Reported measurements

Hg (solid) by measurement -> melting point -38.6 °C
Y3Fe5O12 (garnet) by measurement -> melting point 1555 °C
KH3(SeO3)2 (approximate) by measurement -> melting point 70 °C
MnCl2(H2O)4 (incongruent, melts in its own crystal water) by measurement -> melting point 58 °C
RbCl by measurement -> melting point 726 °C
BeO (hexagonal) by measurement -> melting point 2450 °C
CrB (orthorhombic) by measurement -> melting point 2050 °C
SiO2 (β-quartz, metastable melting on fast heating) by measurement -> melting point 1600 °C
Fe2O3 by measurement -> melting point 1580 °C
FeBe2 (P63/mmc, MgZn2 type, congruent) by measurement -> melting point 1480 °C
CO (solid) by measurement -> melting point -205 °C
NaY9Si6O26 by measurement -> melting point 1850 °C
NH4CN (above the 1 atm sublimation temperature) by measurement -> melting point 35.9 °C
Na2Se3 by measurement -> melting point 313 °C
(NaH2PO3)2(H2O)5 (monoclinic) by measurement -> melting point 42 °C
KHS by measurement -> melting point 455 °C